Laboratory data

compound, source, Curie temperature [°C]
Co, measured, 1070
Fe5Co70Si15B10 (amorphous), measured, 430
"MgFe2O4 (Fd-3m, polycrystal, spinel, quenched from 900 C)", measured, 320
Fe50Ni30P14B6 (amorphous), measured, 334
"Fe77La15B8 (amorphous, melt-spun)", measured, 135
"BaFe12O19 (ceramic, commercial anisotropic magnet)", measured, 450
"Ni0.8Cu0.2Fe2O4 (ceramic, commercial ferrite, may contain minor other components)", measured, 500
Fe3C (orthorhombic), measured, 210